Measured properties

- Mg(HSeO4)2 (mean, O is hydrogen-bond acceptor, for Se-O): bond length (experimental) 1.62 Å
- GaAs (F-43m, zincblende, derived from lattice constant, for Ga-As, 291 K): bond length (experimental) 2.449 Å
- Ar (solid, for Ar-Ar): bond length (experimental) 3.83 Å
- K3Cr(O2)4 (shorter of two Cr-O distances, refinement R = 10%, for Cr-O): bond length (experimental) 1.846 Å
- Ni2SiO4 (Pnma, olivine, mean Si-O distance, for Si-O, 297 K): bond length (experimental) 1.639 Å
- As (gray (metallic), for As-As): bond length (experimental) 2.51 Å
- Na3B3O5(OH)2 (shortest of five distinct B-O distances, symmetry-averaged, for B-O): bond length (experimental) 1.326 Å
- GaAs (F-43m, zincblende, from lattice constant, for Ga-As): bond length (experimental) 2.45 Å